Experimental results

As measured, TiFeH2 is found to have a density of 5.47 g/cm³. NaAlSiO4 (carnegieite, specific gravity) was studied experimentally, and its density equals 2.51 g/cm³. As measured, (NH4)ZnGa(PO4)2 (calculated from X-ray cell) is found to have a density of 2.847 g/cm³. As measured, W (cubic, 1473 K) is found to have a density of 18.954 g/cm³.